Bi2Se3 (for Sb) by measurement -> diffusion prefactor D0 0.0018 cm²/s
Ni3Al (γ', tracer diffusion, for Al) by measurement -> diffusion prefactor D0 3720 cm²/s
Si (interstitial impurity, for Na) by measurement -> diffusion prefactor D0 0.0016 cm²/s
Si (intrinsic doping conditions, for P) by measurement -> diffusion prefactor D0 4.7 cm²/s
Ti (polycrystal, β, first term (A1) of two-exponential fit, for Ni, 1203 to 1923 K) by measurement -> diffusion prefactor D0 2 cm²/s
Pb0.916Sn0.084 (for Ag) by measurement -> diffusion prefactor D0 0.02 cm²/s
Sn (I41/amd, β, for Sn, in the basal plane, 433 to 499 K) by measurement -> diffusion prefactor D0 11 cm²/s
Mg (P63/mmc, hcp, self-diffusion, for Mg) by measurement -> diffusion prefactor D0 1.3 cm²/s
Si (low Ge content, unstrained, for Ge) by measurement -> diffusion prefactor D0 103000 cm²/s
Zr (polycrystal, β, for Fe, 1173 to 1673 K) by measurement -> diffusion prefactor D0 0.0091 cm²/s
Al (0.085-0.17 at.% Cu, for Cu, 730 to 840 K) by measurement -> diffusion prefactor D0 0.084 cm²/s
V0.02Zr0.98 (polycrystal, for Zr, 1166 to 1480 K) by measurement -> diffusion prefactor D0 0.00014 cm²/s
UO2 (lattice diffusion, for U) by measurement -> diffusion prefactor D0 6.8e-05 cm²/s
Fe0.9236Si0.0764 (for Fe, 1173 to 1373 K) by measurement -> diffusion prefactor D0 1.4 cm²/s
Ag0.17Au0.83 (for Au, 903 to 1283 K) by measurement -> diffusion prefactor D0 0.12 cm²/s
Ge (for Ga, 873 to 1123 K) by measurement -> diffusion prefactor D0 40 cm²/s
SiO2 (amorphous, for As) by measurement -> diffusion prefactor D0 67 cm²/s
U0.9Nb0.1 (chemical interdiffusion, for Nb, 1073 to 1269 K) by measurement -> diffusion prefactor D0 2.4e-07 cm²/s
V (Im-3m, bcc, for C) by measurement -> diffusion prefactor D0 0.0047 cm²/s
Fe (fcc, for C) by measurement -> diffusion prefactor D0 0.2 cm²/s
Ti0.9Fe0.1 (for Fe, 1123 to 1523 K) by measurement -> diffusion prefactor D0 2.1 cm²/s
Pd (for H) by measurement -> diffusion prefactor D0 0.0043 cm²/s
Nb (for Ta, 1376 to 2346 K) by measurement -> diffusion prefactor D0 1 cm²/s
GaAs (with Q = 3.53 eV, for Cr) by measurement -> diffusion prefactor D0 85300 cm²/s